Laboratory data

NaMnO2 (α, O3 monoclinic) by measurement -> unit cell a = 5.662 Å, b = 2.86 Å, c = 5.799 Å
In2S3 (α (approximately B1), modification below 300 C) by measurement -> unit cell a = 5.37 Å
AuCuZn2 (Fm-3m, β″, Heusler (Cu2MnAl type)) by measurement -> unit cell a = 6.11 Å
BaCo0.5W0.5O3 (perovskite, doubled cubic or pseudocubic cell, 8 ABX3 formulas) by measurement -> unit cell a = 8.098 Å
Li(VO)(PO4)(H2O)0.5 by measurement -> unit cell a = 7.465 Å, b = 9.417 Å, c = 6.076 Å
ErVB4 (YCrB4 type, 298 K) by measurement -> unit cell b = 11.573 Å
Ho2O2S (P-3m1, La2O3 type) by measurement -> unit cell a = 3.782 Å, c = 6.58 Å
V3Pb (Pm-3n, film, Cr3Si type, diffusion coating on vanadium) by measurement -> unit cell a = 4.87 Å
La (Fm-3m, fcc, 293 K) by measurement -> unit cell a = 5.3 Å
CaAl2Si2O8 (anorthite) by measurement -> unit cell a = 8.18 Å, b = 12.87 Å, c = 14.18 Å
PuAsTe (P4/nmm, ZrSiS type) by measurement -> unit cell a = 4.266 Å, c = 9.067 Å
Au2Bi (Fd-3m, maldonite, C15 type) by measurement -> unit cell a = 7.97 Å
Pb6Sb10S21 (triclinic) by measurement -> unit cell a = 16.41 Å, b = 17.89 Å, c = 4.02 Å
Sm (hexagonal) by measurement -> unit cell a = 3.62 Å
CdSnP2 (I-42d, chalcopyrite, 298 K) by measurement -> unit cell a = 5.901 Å, c = 11.514 Å
SiC (R3m, 84R) by measurement -> unit cell a = 3.08 Å, c = 211.4 Å